composition & method & resistivity [μΩ cm] \\
\hline
HfB2 (1300 K) & experiment & 46 \\
Nb & experiment & 16.2 \\
MoAl3 (293 K) & experiment & 640 \\
Sn (293 K) & experiment & 11.63 \\
Pd (printed as conductivity, 273 K) & experiment & 10 \\
Na & experiment & 4.762 \\
Au0.0054Pd0.9946 (400 K) & experiment & 14.8 \\
Mg (solid at melting point, 924 K) & experiment & 15.4 \\
Sn (373 K) & experiment & 15.6 \\
Ce (298 K) & experiment & 74.4 \\
Cu0.951Zn0.049 (polycrystal, 350 K) & experiment & 3.33 \\
Ru (hexagonal, in the basal plane, 298 K) & experiment & 7.3 \\